{"formula": "CsCuAlF6 (CsAgFeF6 type)", "source": "experimental", "unit cell": "a = 7.094 Å, b = 7.134 Å, c = 10.244 Å"}
{"formula": "SrZrO3 (Pm-3m, cubic perovskite)", "source": "experimental", "unit cell": "a = 4.154 Å"}
{"formula": "Mg1.2Fe1.6Ti0.2O4 (Fd-3m, polycrystal, spinel, slowly cooled)", "source": "experimental", "unit cell": "a = 8.4 Å"}
{"formula": "Cu2Pb2(Te4O11)(NO3)2 (monoclinic)", "source": "experimental", "unit cell": "a = 29.964 Å, b = 5.422 Å, c = 24.221 Å"}
{"formula": "Ca14MgSb11 (powder)", "source": "experimental", "unit cell": "a = 16.73 Å, c = 22.54 Å"}
{"formula": "Si (Fd-3m, diamond, 298 K)", "source": "experimental", "unit cell": "a = 5.428 Å"}
{"formula": "Y19O16F25 (fluorite-derived ordered superstructure, long-period superstructure repeat, ideal composition of assigned stacking)", "source": "experimental", "unit cell": "c = 104.9 Å"}
{"formula": "Si3N4 (β)", "source": "experimental", "unit cell": "a = 7.59 Å, c = 2.9 Å"}